Reported measurements

| compound | nanoindentation hardness [GPa], measured |
|---|---|
| NbN (film) | 28 |